compound & method & electron mass [m_e] \\
\hline
InSb (F-43m, zincblende, lowest conduction band states) & experiment & 0.013 \\
GaSb & experiment & 0.042 \\
Ga0.25In0.75As0.6P0.4 (film, two-dimensional electron gas at heterojunction with InP, 4.4e11 per cm2, 1.6 K) & experiment & 0.059 \\
GaSe (indirect-gap conduction band minimum, in the basal plane) & experiment & 0.5 \\
InP (zincblende, 300 K) & experiment & 0.077 \\
CdTe (cubic) & experiment & 0.09 \\
PbSe (band curvature mass of one valley, longitudinal, 298 K) & experiment & 0.085 \\
Ge (transverse) & experiment & 0.0807 \\
CdGeAs2 (n-type, band edge, along c, 4 K) & experiment & 0.034 \\
InN (along c) & experiment & 0.07 \\
GaAs (5e+17 carriers per cm³, optical mass, n-type) & experiment & 0.079 \\
CdTe (n-type, heavily doped) & experiment & 0.11 \\
GaAs (band edge, low temperature, consensus of experiments) & experiment & 0.067 \\
SiC (P63mc, film, 2e+14 carriers per cm³, 4H, n-type epitaxial layer, along M-Gamma) & experiment & 0.58 \\
SiC (3C, density-of-states, per valley) & experiment & 0.35 \\
ZnO (bare mass, magnetic field parallel to c, in the basal plane) & experiment & 0.28 \\
ZnO (P63mc, wurtzite) & experiment & 0.27 \\
ZnS (P63mc, wurtzite) & experiment & 0.27 \\
In0.52Al0.48As (298 K) & experiment & 0.074 \\
Pb0.83Sn0.17Te (Fm-3m, NaCl structure, L-point valley, band-edge mass, transverse) & experiment & 0.0135 \\
GaAs (density-of-states) & experiment & 0.063 \\
Si (4.2 K) & experiment & 1.08 \\
Si (Fd-3m, diamond, conductivity effective mass, 300 K) & experiment & 0.26 \\
Si (density-of-states, per valley) & experiment & 0.337 \\
SiC (4H, along c, 300 K) & experiment & 0.33 \\
Ti0.94Nb0.06O2 (I41/amd, film, anatase, Drude fit, degenerately Nb-doped, epitaxial (012) film, along a) & experiment & 0.6 \\
C (Fd-3m, diamond, transverse) & experiment & 0.31 \\
AlSb (F-43m, zincblende, density-of-states, n-type, 300 K) & experiment & 1.34 \\
Ge (band curvature mass, approximate, transverse, 298 K) & experiment & 0.0815 \\
Si (longitudinal) & experiment & 0.919 \\
Cd3As2 (300 K) & experiment & 0.05 \\
CdTe (cyclotron mass at 117 meV photon energy) & experiment & 0.104 \\